According to lab measurements, InGaCuO4 (R-3m, (1,1)-type) has a unit cell of a = 3.35 Å.
In the laboratory, Ca2Fe2O5 (brownmillerite) shows a unit cell of a = 5.425 Å, b = 5.598 Å, c = 14.768 Å.
In the laboratory, AgBr shows a unit cell of a = 5.775 Å.
In the laboratory, CuCd2InS4 (P63mc, wurtzite type) shows a unit cell of a = 4.047 Å, c = 6.617 Å.
According to lab measurements, Co21Re2B6 (Fm-3m, Cr23C6 type (tau)) has a unit cell of a = 10.516 Å.
In the laboratory, Ca10(PO4)6F2 (apatite) shows a unit cell of c = 6.871 Å.
In the laboratory, TaSe2 (P63/mmc, 2Ha-NbS2 type) shows a unit cell of c = 12.72 Å.
According to lab measurements, GdCl3(H2O)6 (monoclinic) has a unit cell of a = 9.651 Å, b = 6.525 Å, c = 7.923 Å.
According to lab measurements, Fe2Al4Si5O18 (orthorhombic cordierite type, synthetic) has a unit cell of a = 17.251 Å, b = 9.834 Å, c = 9.281 Å.
According to lab measurements, Th7Fe3 (hP20, Fe3Th7 type) has a unit cell of a = 9.85 Å, c = 6.15 Å.
According to lab measurements, ThSi2 (I41/amd, ThSi2 type) has a unit cell of a = 4.13 Å, c = 14.35 Å.
In the laboratory, NaNbO3 (perovskite) shows a unit cell of a = 3.898 Å.